By experiment, one obtains for CaAl12O19 (hexagonal) a density of 3.731 g/cm³.
Measurements on Tm (P63/mmc, hcp, 298 K) yield a density of 9.32 g/cm³.
By experiment, one obtains for Na2SeO4 a density of 3.2 g/cm³.
By experiment, one obtains for Sm2S3 a density of 5.87 g/cm³.
Measurements on Al2SiO5 (sillimanite, 293 K) yield a density of 3.25 g/cm³.
Measurements on GdCl3 (orthorhombic, 298 K) yield a density of 4.515 g/cm³.
By experiment, one obtains for MgCl2(H2O)6 (bischofite) a density of 1.59 g/cm³.
By experiment, one obtains for TaC a density of 14.48 g/cm³.